| composition | static permittivity, measured |
|---|---|
| Al2O3 (film, solution-processed AlxOy, 15 nm thick, annealed at 350 C) | 7 |